Values from experiment

According to lab measurements, Zn has a Young's modulus of 99 GPa.

According to lab measurements, Au (298 K) has a Young's modulus of 77 GPa.

In the laboratory, MgAl2O4 (ceramic, dense-sintered, 293 K) shows a Young's modulus of 221 GPa.

According to lab measurements, Sm has a Young's modulus of 55 GPa.

In the laboratory, C (graphite, whisker, tensile along whisker axis) shows a Young's modulus of 1000 GPa.

In the laboratory, Fe (α, 293 K) shows a Young's modulus of 210 GPa.

According to lab measurements, Mg2Al4Si5O18 (ceramic, cordierite) has a Young's modulus of 139 GPa.

In the laboratory, Fe (α (bcc)) shows a Young's modulus of 208 GPa.